Measured properties

## (NH4)V(SO4)2(H2O)12 (alum, for V, 300 K)
Measured results
effective paramagnetic moment: 2.8 μB

## K3Cr(NO)(CN)5(H2O) (for Cr)
Measured results
effective paramagnetic moment: 1.9 μB

## RbVCl3 (CsNiCl3 type, temperature-dependent, antiferromagnetic exchange, for V, 298 K)
Measured results
effective paramagnetic moment: 1.9 μB

## Cr(H2O)6(ClO4)2 (for Cr)
Measured results
effective paramagnetic moment: 5 μB